Values from experiment

formula & method & unit cell \\
\hline
Ba(Ca0.33Nb0.67)O3 (hexagonal ordered perovskite, Ba(Sr0.33Ta0.67)O3 structure) & experiment & a = 5.92 Å, c = 7.25 Å \\
BaB2O4 (R3c, β) & experiment & a = 12.532 Å, c = 12.712 Å \\
Ag2GeS3 (orthorhombic) & experiment & b = 7.075 Å \\
Mn5(SiO4)2(OH)2 (alleghanyite) & experiment & a = 8.275 Å, b = 4.85 Å, c = 10.72 Å \\
Zr0.897Ca0.103O1.897 (Fm-3m, powder, fluorite, 10.3 mol% CaO) & experiment & a = 5.114 Å \\
Pb2Bi2S5 (cosalite) & experiment & c = 4.057 Å \\
PuOCl (tetragonal) & experiment & a = 4.012 Å, c = 6.782 Å \\
BaTiO3 (powder, tetragonal, nanopowder coarsened by annealing at 1200 °C, 298 K) & experiment & a = 3.999 Å, c = 4.024 Å \\
Pb2CuF6 (orthorhombic) & experiment & a = 5.78 Å, b = 5.65 Å, c = 15.8 Å \\
KMoWO(PO4)(P2O7) & experiment & a = 8.818 Å, b = 9.157 Å, c = 12.384 Å \\
GaAs (temperature approximate, 873 K) & experiment & a = 5.68 Å \\
Cu3AsS4 (orthorhombic) & experiment & a = 6.46 Å, b = 7.43 Å, c = 6.18 Å \\
K2Zr2O5 (β) & experiment & a = 5.85 Å, b = 10.79 Å, c = 8.76 Å \\
Ca5(SiO4)2(SO4) (orthorhombic, axis setting with a = 1018 pm) & experiment & c = 6.85 Å \\
Cd(OH)1.4Br0.6 (R-3m, C19) & experiment & a = 3.59 Å, c = 17.58 Å \\
NpI3 (PuBr3 type) & experiment & a = 14.01 Å, b = 4.3 Å, c = 9.94 Å \\